Experimental results

## Na6Mg(SO4)4 (vanthoffite)
Measured results
unit cell: a = 9.79 Å, b = 9.22 Å, c = 8.2 Å

## Ti2S3 (24-layer polytype)
Measured results
unit cell: a = 3.42 Å

## LiCdBO3 (α, triclinic)
Measured results
unit cell: a = 6.118 Å, b = 8.486 Å, c = 5.257 Å

## As4S4 (realgar)
Measured results
unit cell: a = 9.32 Å, b = 13.551 Å, c = 6.585 Å